## Ni76P24 (amorphous)
Measured results
density: 7.8 g/cm³

## Fe40Ni38Mo4B18 (amorphous)
Measured results
density: 7.9 g/cm³

## GaS (hexagonal lamellar)
Measured results
density: 3.9 g/cm³

## Fe3Al2(SiO4)3 (Ia-3d, garnet, calculated from cell)
Measured results
density: 4.3 g/cm³

## RuO2
Measured results
density: 7 g/cm³

## Co (α, hcp, 293 K)
Measured results
density: 8.9 g/cm³

## ZrC (cubic)
Measured results
density: 6.4 g/cm³

## Na2SO4(H2O)10 (mirabilite)
Measured results
density: 1.5 g/cm³

## K2Nb1.88Ti0.10Zr0.02Si4O13.88F0.12 (P4bm, rippite, directly measured)
Measured results
density: 3.2 g/cm³

## Li0.5Fe2.5O4 (spinel, X-ray density)
Measured results
density: 4.8 g/cm³

## Co (99% pure, 298 K)
Measured results
density: 8.9 g/cm³

## Mo (drawn)
Measured results
density: 10 g/cm³

## MoO3 (298 K)
Measured results
density: 4.7 g/cm³

## K2SiF6 (cubic, 290 K)
Measured results
density: 2.7 g/cm³

## MnS2
Measured results
density: 3.5 g/cm³

## PaH3 (Pm-3n, β (β-W type))
Measured results
density: 11 g/cm³